When Pb0.6Sr0.4Nb2O6 (ceramic) is measured, the static permittivity is 755. When Sr8Ce2PbTi12O36 (ceramic, at 2 GHz) is measured, the static permittivity is 229. When Li2SO4(H2O) (approximate value, along b) is measured, the static permittivity is 10. Researchers measured Ca3Mg2Nb4TiO17 (ceramic, at 3.9 GHz) and found that its static permittivity is 37.5. When Be3Al2Si6O18 (beryl, at audio frequency, along c, 293 K) is measured, the static permittivity is 6.08. Researchers measured C (diamond, type IIa, at 1 kHz, 300 K) and found that its static permittivity is 5.66. When CoFe2O4 (Fd-3m, polycrystal, inverse spinel, approximate, at 6.6 cm wavelength, 298 K) is measured, the static permittivity is 10. Researchers measured Bi0.485Na0.485Ba0.03Ni0.015Nb0.015Ti0.97O3 (ceramic) and found that its static permittivity is 549.